Reported measurements

Experiment gives Cu (impurity diffusion, for Au) a diffusion prefactor D0 of 0.69 cm²/s.